Laboratory data

S (α) | lab-measured | unit cell a = 10.44 Å, c = 24.37 Å